compound, source, unit cell
"C20FeCl3 (stage 2 graphite intercalation compound, c-axis identity period (layer repeat))", lab-measured, c = 12.8 Å
Sr(Fe0.5U0.5)O3 ((NH4)3FeF6 type), lab-measured, a = 8.11 Å
Cd3(SO4)3(H2O)8 (H4_20), lab-measured, "a = 14.78 Å, b = 11.87 Å, c = 9.44 Å"
"InSb (F-43m, zincblende)", lab-measured, a = 6.47 Å
MgFe2O4 (ceramic), lab-measured, a = 8.352 Å
"CsB(OH)4(H2O)2 (I-4, α)", lab-measured, "a = 6.08 Å, c = 8.58 Å"
"BaPd2 (Fd-3m, C15 Cu2Mg type)", lab-measured, a = 7.953 Å
"SnSb2Te4 (hexagonal, tetradymite-like layered)", lab-measured, "a = 4.296 Å, c = 41.542 Å"